Values from experiment

Measurements on Fe (polycrystal, γ, for Pt, 1233 to 1533 K) yield an activation energy of diffusion of 70.7 kcal/mol.
By experiment, one obtains for V (chemical diffusion, for C, 333 to 2098 K) an activation energy of diffusion of 27.79 kcal/mol.
By experiment, one obtains for Ni (above Curie point, for H, 623 to 873 K) an activation energy of diffusion of 8.9 kcal/mol.
Measurements on NaAlSi3O8 (self-diffusion, for Na, 473 to 873 K) yield an activation energy of diffusion of 19 kcal/mol.
Measurements on Pb (for Zn, 453 to 573 K) yield an activation energy of diffusion of 11.42 kcal/mol.
Measurements on Cd (for In, along c, 433 to 573 K) yield an activation energy of diffusion of 17.45 kcal/mol.
By experiment, one obtains for Cr0.197Ni0.803 (polycrystal, for Cr, 1223 to 1523 K) an activation energy of diffusion of 58 kcal/mol.
Measurements on NbN (Fm-3m, polycrystal, rock-salt, chemical diffusion, for N, 1783 to 2308 K) yield an activation energy of diffusion of 112 kcal/mol.
Measurements on Fe (polycrystal, α, for P, 1133 to 1173 K) yield an activation energy of diffusion of 55 kcal/mol.
By experiment, one obtains for Fe0.947V0.053 (polycrystal, for Fe, 1173 to 1466 K) an activation energy of diffusion of 57.4 kcal/mol.
Measurements on Th (polycrystal, β, for V, 1643 to 1938 K) yield an activation energy of diffusion of 31 kcal/mol.
Measurements on Cu0.55Zn0.45 (Im-3m, polycrystal, β, A2 bcc, for Zn, 909 to 1143 K) yield an activation energy of diffusion of 23.3 kcal/mol.